Values from experiment

DyFeO3 (weak ferromagnetism of canted antiferromagnet) was studied experimentally, and its saturation magnetisation equals 0.012793 T.

BaFe12O19 (ceramic, M-type hexaferrite, converted from 69.0 emu/g, 298 K) was studied experimentally, and its saturation magnetisation equals 0.459 T.

BaNi0.5ZnFe16.5O27 (W-type hexagonal ferrite, 293 K) was studied experimentally, and its saturation magnetisation equals 0.44 T.

As measured, Ni0.790Mo0.023Fe0.187 is found to have a saturation magnetisation of 0.88 T.

Fe (saturation flux density, 99.95 wt% Fe ingot) was studied experimentally, and its saturation magnetisation equals 2.14 T.

Co (hexagonal, near 0 K) was studied experimentally, and its saturation magnetisation equals 1.818 T.